- HgTe (extrapolated to 0 K, from linear temperature dependence, with CdTe): size of the valence band offset (measured) 570 meV